P (black) possesses a band gap of 0.3 eV. Take the band gap of Eu3In2P4 to be around 0.5 eV.